composition	magnetic order (lab-measured)
GdMo6S8	antiferromagnetic
LaTiO3	antiferromagnetic
NiS (α, bulk)	antiferromagnetic
NdRh4B4 (CeCo4B4 type)	antiferromagnetic
HoAu2In	antiferromagnetic
Mn1.05Fe1.95O4	ferrimagnetic
UPt0.9Sn1.1 (P-62m, hexagonal Fe2P type)	ferromagnetic
TbFeO3 (Pnma, with weak ferromagnetic moment)	antiferromagnetic
Ni2MnSb (Heusler)	ferromagnetic
LaCo4B (P6/mmm, CeCo4B type)	ferromagnetic
YbPd2Sn (Fm-3m, L2_1 (Heusler))	antiferromagnetic
La2CuO4 (undoped parent compound)	antiferromagnetic
UPt3 (weak small-moment order, not seen by muSR)	antiferromagnetic
Pt3Fe (disordered alloy)	ferromagnetic
La2LiRuO6 (P21/c, double perovskite)	antiferromagnetic
PrH2 (Fm-3m, fluorite type)	antiferromagnetic
LaCo12B6 (R-3m, SrNi12B6 type)	ferromagnetic
NdNiO3 (perovskite, E-type)	antiferromagnetic
Co2TiO4 (inverse spinel, quasi-long-range, coexists with transverse spin-glass state)	ferrimagnetic
YbCrO3 (ceramic, orthorhombic)	antiferromagnetic
CoMn2O4 (spinel)	ferrimagnetic
MnS2 (Pa-3, pyrite, type III, below the transition temperature)	antiferromagnetic
Ga0.95Mn0.05As (film, 5 nm epitaxial layer on (100) GaAs)	ferromagnetic
Ho2Fe3Si5 (P4/mnc, Sc2Fe3Si5 type)	antiferromagnetic